Values from experiment

[measured] KAl3Si3O10(OH)2 (at 589.3 nm, muscovite): refractive index = 1.59
[measured] KCl (Fm-3m, at 10018.4 nm, sylvite, in air): refractive index = 1.4567
[measured] MgTh(NO3)6(H2O)8 (at 589 nm, least principal value): refractive index = 1.507
[measured] Cu(UO2)(OH)4 (P-1, at 589 nm, vandenbrandeite, least principal value): refractive index = 1.765
[measured] Si (film, infrared transparent range): refractive index = 3.5
[measured] BaF2 (Fm-3m, at 589 nm, CaF2 structure): refractive index = 1.474
[measured] CoSiF6(H2O)6 (at 589 nm, middle principal value): refractive index = 1.3817
[measured] Na0.25Ca0.75Al1.75Si2.25O8 (at 589 nm, bytownite, greatest principal value): refractive index = 1.573
[measured] KAlSiO4 (at 589 nm, orthorhombic, middle principal value): refractive index = 1.536
[measured] CaMg0.977Ti0.023Al0.046Si1.954O6 (at 589 nm, clinopyroxene, greatest principal value): refractive index = 1.7
[measured] Na2Si2O5 (at 589 nm, greatest principal value): refractive index = 1.518
[measured] CaMg(AsO4)F (at 589 nm, tilasite, single listed index): refractive index = 1.66